Values from experiment

| compound | band gap [eV], experimental |
|---|---|
| InAs (film, excitonic gap (free-exciton polariton peak), exciton binding energy not added, photoluminescence, 1.4 K) | 0.4 |
| GaP | 2.4 |
| AlAs (zincblende, indirect, 298 K) | 2.2 |
| PbSe (Fm-3m, rocksalt, direct, 77 K) | 0.2 |
| InSb (F-43m, zincblende, 300 K) | 0.2 |
| InSb (F-43m, zincblende, direct, approximate value) | 0.2 |
| SnO2 (approximate) | 3.7 |
| GaSb (optical, 300 K) | 0.7 |